Values from experiment

composition, source, refractive index
"LiAlSi2O6(H2O) (P21/m, at 589 nm, bikitaite, least principal value)", experimental, 1.51
"Ca2P2O7 (at 589 nm, α (high-temperature form), orthorhombic, least principal value)", experimental, 1.584
"SiO2 (at 656.3 nm, quartz, in the basal plane, 291 K)", experimental, 1.5419
"RbBr (Fm-3m, at 589 nm, NaCl structure, 298 K)", experimental, 1.5528
"CaAl3(PO4)2(OH)5(H2O) (at 589 nm, crandallite, USA sample, along c)", experimental, 1.62
"MgF2 (P42/mnm, at 589 nm, sellaite, relative to air, in the basal plane)", experimental, 1.379
"BaZrSi3O9 (P-6c2, at 589 nm, bazirite, synthetic, along c)", experimental, 1.685
"CrSi2 (film, at 619.9 nm, polycrystalline film)", experimental, 2.732
"Al2O3 (at 589 nm, corundum, natural ruby, Cr-containing, in the basal plane)", experimental, 1.773
NaNO2 (middle principal value), experimental, 1.4036
"Na2CaFe5Al2Si6O22(OH)2 (at 589 nm, mboziite, monoclinic amphibole, natural mineral, middle principal value)", experimental, 1.713
"Fe (at 406 nm, 45° angle of incidence, magneto-optic measurement, 298 K)", experimental, 1.8
"Mn5(AsO3OH)2(AsO4)2(H2O)10 (P-1, at 589 nm, geigerite, greatest principal value)", experimental, 1.66
"MgO (polycrystal, at 2000 nm)", experimental, 1.7089
Pt (at 800 nm), experimental, 2.8
"SiO2 (at 7000 nm, α-quartz, in the basal plane, 298 K)", experimental, 1.167
"NH4Eu(SO4)2 (at 589 nm, middle principal value)", experimental, 1.621
"CaNi(AsO4)(OH) (P212121, at 589 nm, nickelaustinite, natural, contains some Cu, Zn, Fe, Mg, Co, least principal value)", experimental, 1.77
"NaCa4(Al9Si27O72)(H2O)30 (at 589 nm, stilbite, greatest principal value)", experimental, 1.501
"MgTiO3 (R-3, at 589 nm, geikielite, in the basal plane)", experimental, 2.28
"MgSO4(H2O)7 (at 656.3 nm, epsomite, greatest principal value)", experimental, 1.4583
"MgAl(SO4)2F(H2O)18 (at 589 nm, middle principal value)", experimental, 1.436
"Mg2Si2O6 (Pbca, at 589 nm, enstatite (orthopyroxene), pure end-member, least principal value)", experimental, 1.65
"Al4(OH)8Si4O10 (Cc, at 589 nm, kaolinite, middle principal value)", experimental, 1.565